Laboratory data

As measured, Ni (conductivity, commercial purity, 300 K) is found to have a resistivity of 9.71 μΩ cm.
As measured, ZrGe2 (298 K) is found to have a resistivity of 410 μΩ cm.
Re (not corrected for thermal expansion, 1500 K) was studied experimentally, and its resistivity equals 81 μΩ cm.
As measured, Np (ideal, residual resistivity subtracted, 150 K) is found to have a resistivity of 87.3 μΩ cm.